Reported measurements

| formula | linear thermal expansion coefficient [10⁻⁶/K], experimental |
|---|---|
| Al (EC grade aluminum) | 23 |
| Al (500 K) | 26 |
| Er2(MoO4)3 (orthorhombic Sc2(WO4)3 type, along a, 298 to 1073 K) | -11 |
| Mg (along c, 20 K) | 0.31 |
| SiC (298 to 1773 K) | 5.5 |
| ThO2 (ceramic, 1273 K) | 9.3 |
| Al2O3 (ceramic, typical value, 293 to 1273 K) | 7 |
| Y (polycrystal, 298 to 1273 K) | 10 |
| BN (F-43m, cubic (zincblende), 1200 K) | 6.5 |
| ZnO (P63mc, zincite, mean coefficient on heating, labelled alpha-1000; bulk linear, not along one axis) | 6.8 |
| Yb0.2Cr1.8(MoO4)3 (orthorhombic Sc2(WO4)3 type, along a, 523 to 1073 K) | -1.1 |
| U0.45Pu0.55C (300 to 1800 K) | 12 |
| Al2O3 (ceramic, hot pressed, essentially pure tool ceramic, 294 to 473 K) | 7.2 |
| InN (along a) | 4 |
| Pb0.689In0.311 (20 wt% In alloy, 300 K) | 27 |
| Os (powder, hexagonal, along c, 523 K) | 6.6 |
| Mg2Al4Si5O18 (ceramic, cordierite, mean) | 2 |
| U (α, 273 to 873 K) | 18 |
| Al2SiO4F2 (topaz, third principal axis) | 4.1 |
| LiNbO3 (R3c, congruent composition, along a, 298 K) | 15 |
| Cu (373 K) | 17 |
| C (Fd-3m, diamond) | 1.1 |
| SiO2 (β quartz, mean from 25 C, spans α-β transition, 298 to 1273 K) | 15 |
| BeO (ceramic, 99% beryllia, 298 to 673 K) | 7.5 |
| SrTiO3 (cubic perovskite) | 11 |
| Zn (273 to 373 K) | 27 |
| Ti (nominal average value) | 8.6 |
| H2O (ice, 273 K) | 50 |
| NaCl (cubic, 298 K) | 39 |
| GaN (P63mc, film, wurtzite, epitaxial single crystal, 50-150 um thick, (001) oriented, along a, 300 to 900 K) | 5.6 |
| FeTe2 (along b, 800 K) | 80 |
| Se (γ, hexagonal, 293 K) | 49 |